{"formula": "Ti (Im-3m, β, for Ni, 1673 to 1923 K)", "source": "measured", "diffusion prefactor D0 [cm²/s]": 0.29}